Measurements on PbS (Fm-3m, rock-salt, 300 K) yield a Knoop hardness of 70 kgf/mm².